Reported measurements

As measured, SiO2 (low cristobalite, 301 to 491 K) is found to have a volume thermal expansion coefficient of 91.7 10⁻⁶/K.
As measured, Mg3Al2Si3O12 (Ia-3d, garnet, 300 K) is found to have a volume thermal expansion coefficient of 19.9 10⁻⁶/K.